Researchers measured CrN (298 K) and found that its formation enthalpy is -117.2 kJ/mol. Researchers measured TiO2 (rutile, 298 K) and found that its formation enthalpy is -944.18 kJ/mol. When SmF3 (298 K) is measured, the formation enthalpy is -1669 kJ/mol. Researchers measured InP (cubic) and found that its formation enthalpy is -85 kJ/mol.